Reported measurements

H3PO3 | experimental | heat of fusion 12.8 kJ/mol
CaF2 | experimental | heat of fusion 30 kJ/mol
Tm (α) | experimental | heat of fusion 16.841 kJ/mol
OsO4 (C2, monoclinic) | experimental | heat of fusion 14.3 kJ/mol
ThCl4 (β) | experimental | heat of fusion 61.463 kJ/mol
SO3 (β) | experimental | heat of fusion 10.46 kJ/mol
GeF2 | experimental | heat of fusion 9.624 kJ/mol
Bi2S3 (orthorhombic) | experimental | heat of fusion 79.37 kJ/mol
Al2O3 | experimental | heat of fusion 111.4 kJ/mol
Na2TiO3 | experimental | heat of fusion 70.29 kJ/mol
FeTiO3 (trigonal) | experimental | heat of fusion 90.67 kJ/mol
Al (commercial-purity Al 99.5%) | experimental | heat of fusion 10.7 kJ/mol
InCl | experimental | heat of fusion 9 kJ/mol
TaCl5 | experimental | heat of fusion 41.66 kJ/mol
AlCl3 (trigonal) | experimental | heat of fusion 35.56 kJ/mol
TeCl4 | experimental | heat of fusion 18.83 kJ/mol
H2SO4(H2O) | experimental | heat of fusion 19.439 kJ/mol
W (bcc) | experimental | heat of fusion 46 kJ/mol
MgCl2 | experimental | heat of fusion 43.1 kJ/mol
K2SO4 | experimental | heat of fusion 36.4 kJ/mol
SiO2 (approximate value) | experimental | heat of fusion 8.1 kJ/mol
CsI | experimental | heat of fusion 24.68 kJ/mol
YCl3 | experimental | heat of fusion 31.38 kJ/mol
As (at the triple point, sublimes at ambient pressure) | experimental | heat of fusion 24.44 kJ/mol